Ge (acceptor, fourth Au level, for Au) by measurement -> defect level below the conduction band 0.04 eV
CdF2 (donor, metastable shallow state, thermal ionization energy, for In) by measurement -> defect level below the conduction band 0.1 eV
Si (near Si-SiO2 interface, B-implanted and electron-irradiated, for phosphorus-vacancy pair (E center)) by measurement -> defect level below the conduction band 0.4 eV